## Nb0.058Mo0.346Re0.139Ru0.380Rh0.077 (hcp)
Experimental results
Debye temperature: 338 K

## MoC0.5B0.5 (orthorhombic, computed per mole of metal atoms only, calorimetric)
Experimental results
Debye temperature: 536 K

## Fe (from low-temperature T^3 specific heat, calorimetric)
Experimental results
Debye temperature: 428 K

## Ti0.706V0.294 (β, derived from measured elastic constants by VRH averaging, elastic)
Experimental results
Debye temperature: 328 K

## MgO (polycrystal, periclase, elastic, 298 K)
Experimental results
Debye temperature: 934 K

## Th (approximate value)
Experimental results
Debye temperature: 140 K

## Kr (solid, for T near half the Debye temperature, calorimetric)
Experimental results
Debye temperature: 60 K

## Fe (calorimetric, 0 K)
Experimental results
Debye temperature: 457 K

## Fe (from low-temperature T^3 heat capacity, calorimetric)
Experimental results
Debye temperature: 455 K

## Nb0.85Ta0.15
Experimental results
Debye temperature: 260 K

## Mo2C (per gram-atom basis, average or preferred value, calorimetric)
Experimental results
Debye temperature: 569 K

## TmSb
Experimental results
Debye temperature: 237 K

## BaF2
Experimental results
Debye temperature: 282 K

## Y2O3
Experimental results
Debye temperature: 451 K

## Re (resistivity)
Experimental results
Debye temperature: 280 K

## Pd (fit where heat capacity is half the Dulong-Petit value, calorimetric)
Experimental results
Debye temperature: 275 K